Values from experiment

composition & method & refractive index \\
\hline
BaAl2Si2O8 (at 589 nm, celsian, greatest principal value) & experiment & 1.595 \\
LiNbO3 (at 546.08 nm, congruently melting composition, along c, 293 K) & experiment & 2.2282 \\
Al2O3 (at 760 nm) & experiment & 1.76 \\
KGa(SO4)2(H2O)12 (at 656 nm, alum, relative to air, 292 to 298 K) & experiment & 1.463 \\